Reported measurements

Experiments find that KCl (polycrystal, press-forged, lightly Rb-doped, infrared) has a refractive index of 1.5.
Experiments find that SrCaB14O20(OH)6(H2O)5 (P21/c, at 589 nm, strontioginorite, greatest principal value) has a refractive index of 1.6.
Experiments find that NaCl (long-wavelength limit, n infinity) has a refractive index of 1.5.
Experiment gives Ca0.7Fe1.3Si2O6 (at 589 nm, clinopyroxene, least principal value) a refractive index of 1.7.
Experiment gives Sn (film, at 730 nm, white tin, 78 K) a refractive index of 2.2.
Experiment gives ZnO (P63mc, wurtzite, far infrared, below TO phonon (static), in the basal plane, 298 K) a refractive index of 2.8.
Experiment gives Be3Al2(SiO3)6 (at 589.3 nm, beryl, synthetic, in the basal plane) a refractive index of 1.6.
Experiment gives NaPO3 (amorphous, at 589 nm, metaphosphate glass) a refractive index of 1.5.
Experiment gives Ca2Mn2B4O7(OH)6 (Pbam, at 589 nm, roweite, middle principal value) a refractive index of 1.7.
Experiment gives B (film, at 1000 nm, vacuum evaporated, 0.285 um thick) a refractive index of 3.2.
Experiments find that Ta2O5 (amorphous, film, sputtered) has a refractive index of 2.2.
Experiments find that CeCO3F (at 589 nm, bastnäsite, approximate, along c) has a refractive index of 1.8.
Experiments find that TiO2 (P42/mnm, at 589 nm, rutile, synthetic, in the basal plane) has a refractive index of 2.6.
Experiments find that LaPO4 (P21/c, at 589 nm, monazite, greatest principal value) has a refractive index of 1.8.
Experiment gives Pb3(PO4)2 (at 589 nm, hexagonal) a refractive index of 1.9.
Experiment gives Pb(Zr0.52Ti0.48)O3 (film, polycrystalline, RF sputtered, target composition) a refractive index of 2.4.